Experiment gives MgFe2O4 (magnesioferrite) a density of 4.5 g/cm³.
Experiments find that Cu2S (chalcocite, mineral, specific gravity) has a density of 5.6 g/cm³.